Experimental results

[lab-measured] Ba2NaNb5O15 (in the basal plane, 298 K): refractive index = 2.322
[lab-measured] ZnSe (F-43m, zincblende): refractive index = 2.7
[lab-measured] NH4NO3 (Pmmn, at 589 nm, orthorhombic, G0_11, greatest principal value): refractive index = 1.635
[lab-measured] GaP (at 3390 nm): refractive index = 3.02
[lab-measured] MgF2 (amorphous, film, at 550 nm): refractive index = 1.38
[lab-measured] GaSb (high-frequency optical limit): refractive index = 3.8
[lab-measured] LiB3O5 (at 500 nm, greatest principal value, 298 K): refractive index = 1.62
[lab-measured] CdTe (extrapolated to infinite wavelength): refractive index = 2.685
[lab-measured] CdTe (F-43m, zincblende, 298 K): refractive index = 2.7
[lab-measured] (NH4)Fe3(SO4)2(OH)6 (R-3m, at 589 nm, ammoniojarosite, along c): refractive index = 1.75
[lab-measured] SmSO4 (Pnma, at 589 nm, BaSO4 type, approximate value, least principal value): refractive index = 1.61
[lab-measured] CsH2AsO4 (at 632.8 nm, along c): refractive index = 1.546
[lab-measured] C (at 230 nm, diamond): refractive index = 2.7
[lab-measured] NaCaAlF6(H2O) (P21/c, at 589 nm, thomsenolite, least principal value): refractive index = 1.4072
[lab-measured] CaAl4Si2O10(OH)2 (at 589 nm, margarite, least principal value): refractive index = 1.638
[lab-measured] Mn3O4 (I41/amd, at 589 nm, hausmannite, distorted spinel type, in the basal plane): refractive index = 2.46
[lab-measured] Al2SiO5 (at 589 nm, kyanite, mean of principal indices): refractive index = 1.72
[lab-measured] TiO2 (at 633 nm, light polarised along [010], in the basal plane): refractive index = 2.58
[lab-measured] MgSiO3 (amorphous, at 589 nm, glass): refractive index = 1.5802
[lab-measured] SiC (at 589 nm, α, hexagonal, least principal value): refractive index = 2.65
[lab-measured] Si (amorphous, film, hydrogenated, 17% H2): refractive index = 3.074
[lab-measured] InP (at 1060 nm, cubic, -43m): refractive index = 3.29
[lab-measured] Ca12Al2Si18O33(OH)36 (at 589 nm, tacharanite, parallel to fibre, natural sample, along b): refractive index = 1.535
[lab-measured] KMgCl3(H2O)6 (at 589 nm, carnallite, single listed index): refractive index = 1.48